Experiment gives SrZrO3 (film, orthorhombic, flame-sprayed coating, 9.8% porosity, 294 to 1373 K) a linear thermal expansion coefficient of 8.46 10⁻⁶/K.

Experiment gives BeAl2O4 (alexandrite (chrysoberyl), Cr-doped, along a) a linear thermal expansion coefficient of 5.9 10⁻⁶/K.

Experiments find that Pt (Fm-3m, fcc (A1), 273 to 373 K) has a linear thermal expansion coefficient of 9.09 10⁻⁶/K.

Experiments find that Nb2Be17 (polycrystal, 300 to 1755 K) has a linear thermal expansion coefficient of 15.8 10⁻⁶/K.